Reported measurements

Experiment gives Ba0.67Sr0.33Nb2O6 (at 1064.2 nm, in the basal plane) a refractive index of 2.252. Experiments find that Li2BeSiO4 (Pc, at 589 nm, liberite, middle principal value) has a refractive index of 1.6332.